compound & method & density [g/cm³] \\
\hline
BiAl3(PO4)2(OH)6 (waylandite, calculated from X-ray cell) & experiment & 4.1 \\
Cu (approximate, rounded value) & experiment & 8.9 \\
CoSiF6(H2O)6 (trigonal, 292 K) & experiment & 2.1 \\
Sn (gray, diamond, 293 K) & experiment & 5.8 \\
MgSiF6(H2O)6 & experiment & 1.8 \\
Zn (given as specific gravity, 293 K) & experiment & 7.1 \\
Li & experiment & 0.55 \\
ZnS (F-43m, sphalerite, synthetic) & experiment & 4.1 \\
Ba(Tm0.5Ta0.5)O3 (perovskite-type) & experiment & 8.1 \\
Al2O3 (bulk literature value) & experiment & 3.9 \\
B4C (ceramic, average over several tests) & experiment & 2.5 \\
Ba(Y0.5Nb0.5)O3 (perovskite-type) & experiment & 6.2 \\
Fe(OH)2 (298 K) & experiment & 3.4 \\
Xe (solid) & experiment & 3.6 \\
FeS & experiment & 4.6 \\
Pt0.899Ir0.101 & experiment & 22 \\